Laboratory data

composition, source, band gap [eV]
"SiC (P63mc, 2H, indirect)", measured, 3.35
"Si (amorphous, film, hydrogenated (a-Si:H), glow discharge deposited from silane)", measured, 1.55
AlAs, measured, 2.32
CsAgTeS3, measured, 2.4
SnSe (approximate), measured, 1.0
"GaP (F-43m, zincblende, indirect)", measured, 2.34
"SiO2 (amorphous, film, approximate; sum of band offsets and Si gap)", measured, 9.0
GaAs (near room temperature), measured, 1.43